Measured properties

According to lab measurements, K2Zn2(SO4)3 (polycrystal, langbeinite, 298 K) has a static permittivity of 7.63.

According to lab measurements, BaTiO3 (constant strain (clamped), along c, 298 K) has a static permittivity of 60.

In the laboratory, Ba0.5La0.5Mg0.25Ti0.75O3 (ceramic, at 5.2 GHz) shows a static permittivity of 60.9.

According to lab measurements, Ba4Sm9.33Ti18O54 (ceramic, at microwave frequency) has a static permittivity of 80.4.

In the laboratory, Ce0.25Dy0.75Nb0.5Ta0.5TiO6 (ceramic, at microwave frequency) shows a static permittivity of 30.9.

In the laboratory, Y3Al1.25Fe3.75O12 (garnet) shows a static permittivity of 14.38.

According to lab measurements, BaTiO3 (tetragonal, approximate, low field, along c, 298 K) has a static permittivity of 160.

According to lab measurements, ZnO (P63mc, wurtzite, clamped, along c) has a static permittivity of 8.84.

In the laboratory, BeO (ceramic, 293 K) shows a static permittivity of 5.6.

In the laboratory, Sr(Al0.5Nb0.5)O3 (cubic perovskite, approximate) shows a static permittivity of 18.

In the laboratory, ZnO (constant stress, in the basal plane) shows a static permittivity of 9.26.

According to lab measurements, ZnO (hexagonal, point group 6mm, constant stress, in the basal plane) has a static permittivity of 9.26.